Measured properties

Experiment gives Pb10SiGePVCrSeO24F2 (P63/m, powder, apatite, nominal composition) a unit cell of a = 10.18 Å, c = 7.46 Å.